Measured properties

Experiment gives Zn (enthalpy of atomization at 25 °C, 298 K) a cohesive energy of 130 kJ/mol. Experiment gives Na (standard sublimation enthalpy) a cohesive energy of 107 kJ/mol. Experiment gives Sn (sublimation enthalpy at 298.15 K, 298 K) a cohesive energy of 301 kJ/mol. Experiments find that Cu (heat of sublimation at 0 K, 0 K) has a cohesive energy of 338 kJ/mol. Experiments find that Pb (heat of sublimation at 0 K, 0 K) has a cohesive energy of 197 kJ/mol. Experiment gives CrO3 (298 K) a cohesive energy of 1730 kJ/mol. Experiment gives Y (hcp, standard enthalpy of atomisation, 298 K) a cohesive energy of 421 kJ/mol. Experiment gives Ti (P63/mmc, hcp) a cohesive energy of 469 kJ/mol. Experiment gives Na (Im-3m, bcc, standard enthalpy of atomization, 298 K) a cohesive energy of 108 kJ/mol. Experiments find that Ga (atomisation enthalpy at 25 C, 298 K) has a cohesive energy of 272 kJ/mol. Experiment gives Os (atomisation enthalpy at 298 K from standard-state element, 298 K) a cohesive energy of 787 kJ/mol. Experiment gives K (heat of atomization) a cohesive energy of 90 kJ/mol. Experiment gives Er (enthalpy of formation of the gas at 298 K, 298 K) a cohesive energy of 317 kJ/mol. Experiment gives Li (standard enthalpy of atomisation from the element's standard state, not 0 K energy) a cohesive energy of 159 kJ/mol. Experiments find that Fe (enthalpy of atomisation at 298 K, 298 K) has a cohesive energy of 417 kJ/mol. Experiments find that BeCl2 (standard enthalpy of atomisation, 298 K) has a cohesive energy of 1060 kJ/mol. Experiment gives Na (atomisation enthalpy at 298 K, 298 K) a cohesive energy of 108 kJ/mol. Experiments find that Pt (enthalpy of atomisation) has a cohesive energy of 565 kJ/mol. Experiments find that Si (standard enthalpy of atomisation from the element's standard state, not 0 K energy) has a cohesive energy of 450 kJ/mol. Experiment gives Nb (standard enthalpy of atomisation at 298 K, 298 K) a cohesive energy of 721 kJ/mol. Experiment gives Mo (Im-3m, bcc) a cohesive energy of 657 kJ/mol. Experiment gives Te (standard atomisation enthalpy) a cohesive energy of 197 kJ/mol. Experiments find that Na (standard enthalpy of atomization, 298 K) has a cohesive energy of 107 kJ/mol. Experiments find that Mg (hcp, heat of atomization at 298 K, 298 K) has a cohesive energy of 151 kJ/mol. Experiments find that Ca (0 K) has a cohesive energy of 177 kJ/mol. Experiments find that Si (atomisation enthalpy at 298.15 K, 298 K) has a cohesive energy of 456 kJ/mol. Experiments find that Tm (enthalpy of atomisation at 298 K, 298 K) has a cohesive energy of 245 kJ/mol. Experiment gives W (atomisation enthalpy) a cohesive energy of 846 kJ/mol. Experiments find that Ti (sublimation enthalpy to atoms at 298 K, 298 K) has a cohesive energy of 470 kJ/mol. Experiments find that Be (enthalpy of atomisation at 298.15 K, 298 K) has a cohesive energy of 324 kJ/mol. Experiments find that Hf (standard enthalpy of atomisation) has a cohesive energy of 669 kJ/mol. Experiment gives Tb (enthalpy of sublimation at 298 K, 298 K) a cohesive energy of 389 kJ/mol.